{"formula": "Zr0.25Nb0.25Ti0.25V0.25C (Fm-3m, ceramic, rock-salt, hot-pressed, some porosity and nanoplates)", "source": "experimental", "Young's modulus [GPa]": 460.4}
{"formula": "Ta (543.2 K)", "source": "experimental", "Young's modulus [GPa]": 179.06}
{"formula": "Al2O3 (ceramic, AD999 grade)", "source": "experimental", "Young's modulus [GPa]": 406}
{"formula": "Pr (P63/mmc, α, double close-packed hexagonal, 300 K)", "source": "experimental", "Young's modulus [GPa]": 37.9}
{"formula": "C (amorphous, film, diamond-like carbon, deposited at 1e-5 Pa)", "source": "experimental", "Young's modulus [GPa]": 650}
{"formula": "Ta2N (film, vacuum annealed at 600 C, on sapphire)", "source": "experimental", "Young's modulus [GPa]": 400}
{"formula": "Li2O (ceramic)", "source": "experimental", "Young's modulus [GPa]": 140}
{"formula": "U (293 K)", "source": "experimental", "Young's modulus [GPa]": 190}
{"formula": "Cu (hard-drawn high-conductivity copper)", "source": "experimental", "Young's modulus [GPa]": 123}
{"formula": "Cr", "source": "experimental", "Young's modulus [GPa]": 260}
{"formula": "Si3N4 (296 K)", "source": "experimental", "Young's modulus [GPa]": 258}
{"formula": "SiC (ceramic, density 3.10 g/cm3)", "source": "experimental", "Young's modulus [GPa]": 407}
{"formula": "Mg (polycrystal, commercially pure, extruded rod, 298 K)", "source": "experimental", "Young's modulus [GPa]": 46.5}
{"formula": "Co0.4989Al0.4989 (Pm-3m, polycrystal, B2, 1303 K)", "source": "experimental", "Young's modulus [GPa]": 213}
{"formula": "W", "source": "experimental", "Young's modulus [GPa]": 365}
{"formula": "Ni (bulk material)", "source": "experimental", "Young's modulus [GPa]": 210}
{"formula": "Al (Fm-3m, fcc)", "source": "experimental", "Young's modulus [GPa]": 67.5}
{"formula": "Pt (face-centered cubic)", "source": "experimental", "Young's modulus [GPa]": 171}
{"formula": "Al2O3 (substrate)", "source": "experimental", "Young's modulus [GPa]": 400}
{"formula": "Pd (in tension)", "source": "experimental", "Young's modulus [GPa]": 112}
{"formula": "WC (ceramic, in tension)", "source": "experimental", "Young's modulus [GPa]": 724}
{"formula": "Mg80Y5Ni15 (amorphous, melt-spun metallic glass)", "source": "experimental", "Young's modulus [GPa]": 46}
{"formula": "NaCl (Fm-3m, rock salt, along [100])", "source": "experimental", "Young's modulus [GPa]": 39.5}
{"formula": "Ti (0% porosity)", "source": "experimental", "Young's modulus [GPa]": 110}